Experimental results

formula & method & bond length [Å] \\
\hline
VCl2 (P-3m1, CdI2 type, for V-Cl) & experiment & 2.54 \\
BP (cubic, for B-P) & experiment & 1.964 \\
NpSi2 (I41/amd, α-ThSi2 type, for Np-Si) & experiment & 3.02 \\
CuBiS2 (Pnma, emplectite, shortest, for Bi-S) & experiment & 2.536 \\
PbZr0.52Ti0.48O3 (powder, for Zr-O) & experiment & 2.05 \\
S (within S8 ring molecule, for S-S) & experiment & 2.07 \\
NiSb2 (Pnnm, marcasite/loellingite type, four of the six cation-anion bonds, for Ni-Sb, 298 K) & experiment & 2.55 \\
NdBa2Cu3O6.85 (Pmmm, orthorhombic, Cu(2)-O(1), long apical bond, for Cu-O) & experiment & 2.286 \\
TiTe2 (P-3m1, CdI2 type, for Ti-Te) & experiment & 2.77 \\
CaCN2 (for C-N) & experiment & 1.21 \\
Nd0.5Ca0.4Sr0.1MnO3 (Pnma, powder, orthorhombic perovskite, for Mn-O, 298 K) & experiment & 1.95 \\
YbFe2O4 (R-3m, for Yb-O) & experiment & 2.24 \\
H2O (ice Ic, for O-O) & experiment & 2.75 \\
CuS (hP12, atomic positions not accurately established, for S-S) & experiment & 2.05 \\
LiCr3O8 (Cmcm, Cr(III)-O octahedral, average, site shared with Li, for Cr-O) & experiment & 2.05 \\
VTe2 (CdX2 type (layered), for V-Te) & experiment & 2.67 \\
MgPt(CN)4(H2O)4.5 (Pt-Pt spacing along chain, for Pt-Pt) & experiment & 3.36 \\
Tl2Ba2CaCu2O8 (2212, Ca site partly Tl-substituted, for Ca-O, 296 K) & experiment & 2.466 \\
Cl2 (solid, intramolecular bond in the solid, for Cl-Cl, 100 K) & experiment & 1.985 \\
CuS (P63/mmc, covellite, triangular CuS3, for Cu-S) & experiment & 2.1905 \\
La2O2S2 (Cmce, for La-S) & experiment & 3.165 \\
Ba1.14Mo8O16 (Mo1-O4 edge, regular cluster, for Mo-O) & experiment & 2.143 \\
MnO2 (Pnma, ramsdellite, average over coordination shell, for Mn-O) & experiment & 1.89 \\
CdS (P63mc, wurtzite, single apical bond, for Cd-S) & experiment & 2.532 \\
Tl2Ba2CuO5.996 (Tl-2201, tetragonal, sample with Tc 73 K, for Cu-O) & experiment & 1.9312 \\
Li9Ge4 (Cmcm, for Ge-Ge) & experiment & 2.44 \\
ZnF2(Pb5(CrO4)3SiO4)2 (P-1, hemihedrite, shortest at Pb(4), to O(16), for Pb-O) & experiment & 2.46 \\
PrPd3S4 (Pm-3n, powder, NaPt3O4 type, for Pr-S) & experiment & 2.9007 \\
CrCl2 (distorted rutile, four short bonds; two more at 2.91 A, for Cr-Cl) & experiment & 2.39 \\
GeSe2 (tetrahedral modification, for Ge-Se) & experiment & 2.359 \\
Mg2OsH6 (for Os-H) & experiment & 1.68 \\
LiGaO2 (mean over LiO4 tetrahedron, for Li-O) & experiment & 1.99 \\